Experiments find that MoO3 (molybdite) has a unit cell of a = 3.962 Å, b = 13.858 Å, c = 3.697 Å.

Experiment gives MoOCl4(HCl) a unit cell of a = 6.635 Å, b = 9.148 Å, c = 23.849 Å.

Experiment gives Xe (Fm-3m, fcc, below -111.76 C) a unit cell of a = 6.35 Å.

Experiment gives PbHo0.5Nb0.5O3 (monoclinic perovskite) a unit cell of a = 4.16 Å.

Experiments find that CrB2 (hexagonal) has a unit cell of c = 3.066 Å.

Experiments find that TaFeTe4 (α, before annealing) has a unit cell of c = 13.996 Å.

Experiment gives TmAl2 (Fd-3m, Cu2Mg type) a unit cell of a = 7.77 Å.

Experiments find that VC0.73 (Fm-3m, cubic B1) has a unit cell of a = 4.131 Å.

Experiment gives Ni52.1Mn27.3Ga20.6 (non-modulated tetragonal martensite) a unit cell of a = 5.46 Å, b = 5.46 Å, c = 6.58 Å.

Experiment gives HCl (cubic, solid above -174.7 C) a unit cell of a = 5.45 Å.

Experiment gives Ni5P2 (LT, annealed at 850 °C, in Ni-P-Sn multiphase sample) a unit cell of c = 12.329 Å.

Experiment gives Bi2Fe4O9 (powder, 10 h milled and sintered, in multiphase mixture) a unit cell of a = 7.968 Å, b = 8.437 Å, c = 5.998 Å.

Experiments find that Ga2S3 (F-43m, zincblende, random metal vacancies) has a unit cell of a = 5.181 Å.

Experiments find that AgI (P63mc, wurtzite, 93 K) has a unit cell of a = 4.58 Å, c = 7.49 Å.

Experiment gives CaSnO3 (orthorhombic distorted perovskite) a unit cell of a = 5.519 Å, b = 7.885 Å, c = 5.668 Å.

Experiments find that Cs2MnCl4 (I4/mmm, powder, α, K2NiF4 type) has a unit cell of a = 5.135 Å.

Experiment gives Cs (bcc) a unit cell of a = 6.1 Å.

Experiments find that ThO2 (cubic) has a unit cell of a = 5.6 Å.

Experiments find that Ba2In2Se5 has a unit cell of a = 13.657 Å, b = 13.182 Å, c = 12.225 Å.

Experiment gives V6Ni16Si7 (Fm-3m, Th6Mn23 type (G phase)) a unit cell of a = 11.153 Å.

Experiment gives B (tetragonal, (B12)8B4) a unit cell of a = 8.75 Å.

Experiment gives In (I4/mmm, A6, tetragonal, face-centred tetragonal cell, F4/mmm setting) a unit cell of a = 4.588 Å, c = 4.938 Å.

Experiment gives Cu3PS4 (orthorhombic) a unit cell of a = 7.29 Å, b = 6.326 Å, c = 6.04 Å.

Experiments find that Mn9Mg4Zn2As2Si2O17(OH)14 (macgovernite) has a unit cell of a = 8.22 Å, c = 205.5 Å.